Researchers measured TiO2 (polycrystal, 800 K) and found that its thermal conductivity is 3.9 W/(m K).

Researchers measured Fe (from smoothed fit to data, 200 K) and found that its thermal conductivity is 92 W/(m K).

When Si3N4 (ceramic, hot isostatic pressed, 293 K) is measured, the thermal conductivity is 29 W/(m K).

Researchers measured NaCl (Fm-3m, NaCl structure, 298 K) and found that its thermal conductivity is 6.3 W/(m K).

Researchers measured Ga (orthorhombic, along b, 293 K) and found that its thermal conductivity is 88 W/(m K).

Researchers measured Al2O3 (sapphire, 300 K) and found that its thermal conductivity is 47 W/(m K).

Researchers measured Bi (300 K) and found that its thermal conductivity is 8 W/(m K).

When Mg (273 to 373 K) is measured, the thermal conductivity is 151 W/(m K).